Ni₃Th₇ is a metal (Eg = 0 eV).

What is the bandgap of UNi₂Si₂? It has none, as it is a metal.